Reported measurements

Experiments find that Yb5(BO3)2F9 has a monoclinic angle β of 101 °. Experiments find that CsTb(SO4)2(H2O)4 has a monoclinic angle β of 94 °. Experiment gives CrSO4(H2O)3 a monoclinic angle β of 97 °. Experiment gives BaAl2Si2O8 (celsian, 298 K) a monoclinic angle β of 115 °. Experiment gives Y4Cu(CO3)4Cl(OH)5(H2O)2 (decrespignyite-(Y), natural mineral, part of Y replaced by heavy rare earths) a monoclinic angle β of 120 °. Experiments find that Sm3Fe26.7V2.3 (Nd3(Fe,Ti)29 type) has a monoclinic angle β of 97 °. Experiment gives Ca3Si2O4(OH)6 (afwillite) a monoclinic angle β of 98 °. Experiment gives Li2Si2O5 (α, approximate, pseudo-orthorhombic) a monoclinic angle β of 90 °. Experiments find that Na6Mg(SO4)4 (vanthoffite) has a monoclinic angle β of 113 °. Experiments find that NaAlSi2O6 (polycrystal, jadeite, recovered from high pressure, in multiphase aggregate) has a monoclinic angle β of 108 °. Experiments find that Fe(SO4)Cl(H2O)6 (xitieshanite) has a monoclinic angle β of 111 °. Experiment gives SrNb2O6 (powder) a monoclinic angle β of 90 °. Experiments find that Ba(N3)2 has a monoclinic angle β of 100 °. Experiments find that Al2O3 (θ, β-Ga2O3 type) has a monoclinic angle β of 104 °. Experiment gives Ni3.3Te2 (monoclinic superstructure of Cu2Sb type (mP10)) a monoclinic angle β of 91 °. Experiments find that Na4P4O12(H2O)4 (monoclinic) has a monoclinic angle β of 92 °. Experiment gives Al2(OH)2GeO4 a monoclinic angle β of 111 °. Experiment gives Pb(BrO3)2(H2O) a monoclinic angle β of 92 °. Experiments find that Ni0.4975Ti0.5025 (monoclinic martensite) has a monoclinic angle β of 97 °. Experiments find that Mg5(OH)2(CO3)4(H2O)4 (hydromagnesite) has a monoclinic angle β of 90 °. Experiments find that (Sn3Se3)(Cr1.9Sn0.04Se4) has a monoclinic angle β of 105 °. Experiments find that Sn2SI2 (α, B2/m setting, unique axis c) has a monoclinic angle β of 110 °. Experiment gives PbGeS3 (monoclinic) a monoclinic angle β of 106 °. Experiments find that Se2S6 (gamma-sulfur type, monoclinic, approximate composition, prepared from S:Se = 7:1) has a monoclinic angle β of 125 °.